Reported measurements

In the laboratory, EuF2 (Fm-3m, fluorite) shows a unit cell of a = 5.836 Å. According to lab measurements, Ba0.5Sr0.5CO3 (powder, aragonite) has a unit cell of a = 6.266 Å, b = 5.207 Å, c = 8.654 Å. According to lab measurements, Na6(AlO2)6(SiO2)30(H2O)24 (clinoptilolite) has a unit cell of a = 7.41 Å, b = 17.89 Å, c = 15.85 Å. In the laboratory, HgZr (tetragonal) shows a unit cell of a = 3.15 Å, c = 4.17 Å. In the laboratory, LaTe2 (P4/nmm, Fe2As structure) shows a unit cell of a = 4.53 Å, c = 9.12 Å. In the laboratory, CsAlSi2O6 (isometric) shows a unit cell of a = 13.66 Å. In the laboratory, Ne (Fm-3m, fcc) shows a unit cell of a = 4.46 Å. According to lab measurements, CaAl2Si2O8 (anorthite (triclinic)) has a unit cell of a = 8.182 Å, b = 12.869 Å, c = 14.169 Å. In the laboratory, Ti (Im-3m, β (bcc), high-temperature phase, stable above 885 C) shows a unit cell of a = 3.307 Å. In the laboratory, SmP3O9(H2O)5 (monoclinic) shows a unit cell of a = 13.889 Å, b = 11.496 Å, c = 7.719 Å. According to lab measurements, Ni3Sn2 (orthorhombic) has a unit cell of a = 7.061 Å, b = 5.153 Å, c = 8.09 Å. According to lab measurements, Ca0.5Sr0.5AlSiN3 (orthorhombic) has a unit cell of c = 5.109 Å. According to lab measurements, Zr2N0.86H0.76 (P-3m1, powder, α', anti-CdI2 type, quenched from 1000 °C) has a unit cell of a = 3.274 Å, c = 5.321 Å. According to lab measurements, KAlSi3O8 (intermediate microcline) has a unit cell of a = 8.578 Å, b = 12.96 Å, c = 7.211 Å. According to lab measurements, Co(NH3)5(H2O)Fe(CN)6 (S6_1) has a unit cell of a = 10.77 Å, c = 10.86 Å. In the laboratory, Bi12GeO20 (I23, cubic) shows a unit cell of a = 10.143 Å. In the laboratory, CO2 (Pa-3, cubic) shows a unit cell of a = 5.64 Å. According to lab measurements, LiH (Fm-3m, rock-salt, 7LiH isotopic composition, 298 K) has a unit cell of a = 4.086 Å. According to lab measurements, Pb0.95La0.05Zr0.54Ti0.46O3 (ceramic, tetragonal perovskite, undoped) has a unit cell of a = 4.088 Å, c = 4.159 Å. In the laboratory, (NH4)Al3(OH)6(SO4)2 (R-3m, ammonioalunite) shows a unit cell of a = 7.013 Å, c = 17.885 Å. According to lab measurements, KYbS2 (R-3m, α-NaFeO2 type) has a unit cell of a = 3.964 Å, c = 21.82 Å. In the laboratory, Nb0.8Co2.2 (P63/mmc, C36) shows a unit cell of a = 4.73 Å. In the laboratory, Mn2CdO4 (I41/amd, hausmannite type) shows a unit cell of a = 5.81 Å, c = 9.87 Å. According to lab measurements, Sr27Re5N28 (cubic) has a unit cell of a = 5.25 Å. In the laboratory, ZnNaAs (P4/nmm, C38) shows a unit cell of a = 4.176 Å, c = 7.088 Å. In the laboratory, NaAlSi3O8 (albite) shows a unit cell of a = 8.146 Å, b = 12.797 Å, c = 7.158 Å. According to lab measurements, Li (β, cI2, 298 K) has a unit cell of a = 3.509 Å. In the laboratory, SiC2N4 (cubic) shows a unit cell of a = 6.18 Å. According to lab measurements, Pu (γ, face-centred orthorhombic, 506 K) has a unit cell of a = 3.159 Å, b = 5.768 Å, c = 10.162 Å. According to lab measurements, LiAlSi2O6 (spodumene) has a unit cell of a = 9.45 Å, b = 8.39 Å, c = 5.21 Å. According to lab measurements, CdO (Fm-3m, rocksalt) has a unit cell of a = 4.7 Å. According to lab measurements, KAl3Si3O10(OH)2 (muscovite) has a unit cell of b = 9.015 Å.